Reported measurements

Measurements on Mn7C3 (orthorhombic) yield a unit cell of a = 4.54 Å, b = 6.949 Å, c = 12.035 Å. Measurements on V30Fe10Ti33Cr27 (Im-3m, bcc) yield a unit cell of a = 3.032 Å.